{"formula": "Se (amorphous, approximate)", "source": "measured", "linear thermal expansion coefficient [10⁻⁶/K]": 47}
{"formula": "Si (250 K)", "source": "measured", "linear thermal expansion coefficient [10⁻⁶/K]": 2.2}
{"formula": "Al2O3 (fused material)", "source": "measured", "linear thermal expansion coefficient [10⁻⁶/K]": 7.9}
{"formula": "Mg (hcp, 273 to 373 K)", "source": "measured", "linear thermal expansion coefficient [10⁻⁶/K]": 26}
{"formula": "U (α, along a, 298 to 573 K)", "source": "measured", "linear thermal expansion coefficient [10⁻⁶/K]": 23}
{"formula": "Si3N4 (ceramic, 298 to 1273 K)", "source": "measured", "linear thermal expansion coefficient [10⁻⁶/K]": 3.4}
{"formula": "W (3600 K)", "source": "measured", "linear thermal expansion coefficient [10⁻⁶/K]": 11.6}
{"formula": "TiO2 (polycrystal, 298 to 1273 K)", "source": "measured", "linear thermal expansion coefficient [10⁻⁶/K]": 8.8}